Laboratory data

- Bi2O3: temperature slope of the gap (experimental) -0.9 meV/K
- Sb2S3 (Pnma): temperature slope of the gap (experimental) -0.9 meV/K
- SiC (15R, absorption and luminescence, 6 to 650 K): temperature slope of the gap (experimental) -0.33 meV/K
- GaAs (200 to 350 K): temperature slope of the gap (experimental) -0.43 meV/K